Si (Fd-3m, diamond) by measurement -> elastic constant C44 80 GPa
Cd (hexagonal, adiabatic, 298 K) by measurement -> elastic constant C44 20 GPa
Au (Fm-3m, fcc, 298 K) by measurement -> elastic constant C44 42.3 GPa
Na (athermal values, extrapolated to 0 K, 0 K) by measurement -> elastic constant C44 6.6 GPa
SiO2 (quartz) by measurement -> elastic constant C44 58 GPa
CaCO3 (R-3c, calcite, 298 K) by measurement -> elastic constant C44 32.7 GPa
Al2SiO5 (andalusite) by measurement -> elastic constant C44 99.5 GPa
SiO2 (β quartz, 873 K) by measurement -> elastic constant C44 35.85 GPa
KI (298 K) by measurement -> elastic constant C44 3.8 GPa
AsF5C16 (stage 2) by measurement -> elastic constant C44 1.9 GPa
Zr (hexagonal, 293 K) by measurement -> elastic constant C44 32 GPa
Pb (isothermal, 293 K) by measurement -> elastic constant C44 14.41 GPa
MgAl2O4 (spinel, 298 K) by measurement -> elastic constant C44 157.58 GPa
InP by measurement -> elastic constant C44 45.5 GPa
Ti0.9064Cr0.0936 (β, brine quenched, 298 K) by measurement -> elastic constant C44 42.7 GPa
TiN (cubic) by measurement -> elastic constant C44 163 GPa